Values from experiment

| composition | pressure derivative of the bulk modulus, lab-measured |
|---|---|
| Mg2SiO4 (wadsleyite, isothermal) | 4 |